For Cu2MgSiS4, Eg = 3.2 eV. YSi has no band gap: it is a metal. ZrRuSi is a metallic conductor, and has no band gap. BaSi2 has a band gap of 1.3 eV.